CdS (for Cu, 673 to 823 K) was studied experimentally, and its diffusion prefactor D0 equals 0.00084 cm²/s.
Cu0.855Sn0.145 (β, intrinsic diffusion coefficient, for Cu, 874 to 993 K) was studied experimentally, and its diffusion prefactor D0 equals 0.26 cm²/s.
CoO (Fm-3m, NaCl structure, in air, extrinsic cation vacancies from nonstoichiometry, for Co, 1223 to 1873 K) was studied experimentally, and its diffusion prefactor D0 equals 0.005 cm²/s.
As measured, GaAs (for Cu) is found to have a diffusion prefactor D0 of 0.03 cm²/s.